Q: What hole mobility has been measured for CdTe (intrinsic, 298 K)?
A: 100 cm²/(V s).

Q: What hole mobility has been measured for Sn0.946Mn0.054Te (5.5e+20 carriers per cm³, p-type, low temperature (1.5-20 K))?
A: 67 cm²/(V s).

Task: give the experimental result for Bi0.36Sb1.64Te3 (R-3m, polycrystal, melt-spun and spark plasma sintered, lowest of sample series, Hall, 298 K).
Answer: hole mobility 191 cm²/(V s)

Q: What hole mobility has been measured for GaAs (impurity concentration 1e18 cm-3, 300 K)?
A: 160 cm²/(V s).

Q: What hole mobility has been measured for GaAs (F-43m, zincblende, acceptor density about 1e17 cm-3, 300 K)?
A: 320 cm²/(V s).

Task: give the experimental result for InAs (300 K).
Answer: hole mobility 600 cm²/(V s)

Q: What hole mobility has been measured for CeFe2Co2Sb12 (Im-3, polycrystal, 6.5e+20 carriers per cm³, filled skutterudite, p-type, 98% dense, Hall, 298 K)?
A: 2.9 cm²/(V s).

Q: What hole mobility has been measured for Ge (typical value, depends on purity, 298 K)?
A: 1800 cm²/(V s).

Task: give the experimental result for GaAs (undoped, low field).
Answer: hole mobility 400 cm²/(V s)

Q: What hole mobility has been measured for Ge (diamond, drift, 300 K)?
A: 1900 cm²/(V s).

Task: give the experimental result for LaMnO3 (ceramic, pressed polycrystalline pellet, p-type).
Answer: hole mobility 0.0002 cm²/(V s)

Q: What hole mobility has been measured for Si (approximate, prefactor of T^-3/2 law at 300 K, drift, 300 K)?
A: 500 cm²/(V s).

Q: What hole mobility has been measured for Ge (intrinsic material, 300 K)?
A: 1900 cm²/(V s).

Task: give the experimental result for PbS (2.7e+18 carriers per cm³, p-type, 300 K).
Answer: hole mobility 621 cm²/(V s)

Task: give the experimental result for ZnO (film, 4e+18 carriers per cm³, p-type, As-doped, sputtered on quartz).
Answer: hole mobility 4 cm²/(V s)

Task: give the experimental result for Sb2Se3 (orthorhombic, p-type).
Answer: hole mobility 42 cm²/(V s)

Q: What hole mobility has been measured for GaAs (film, 1.7e+20 carriers per cm³, C-doped, MOCVD, annealed at 550 C, Hall)?
A: 38 cm²/(V s).

Q: What hole mobility has been measured for GaP (very lightly doped limit, 300 K)?
A: 150 cm²/(V s).

Task: give the experimental result for ZnS (P63mc, wurtzite).
Answer: hole mobility 15 cm²/(V s)

Q: What hole mobility has been measured for Mg2Si (4e+17 carriers per cm³, p-type, Hall, 298 K)?
A: 56 cm²/(V s).

Task: give the experimental result for Bi0.875Ba0.125CuSeO (polycrystal, before hot forging, untextured).
Answer: hole mobility 2 cm²/(V s)

Task: give the experimental result for ZnO (film, 5.8e+15 carriers per cm³, p-type, N and Te codoped, 2e21 N per cm3, Hall).
Answer: hole mobility 21 cm²/(V s)

Task: give the experimental result for Cu2O (film, epitaxial film, highest reported).
Answer: hole mobility 26 cm²/(V s)

Q: What hole mobility has been measured for GaSb (F-43m, 1e+17 carriers per cm³, zincblende, 77 K)?
A: 2400 cm²/(V s).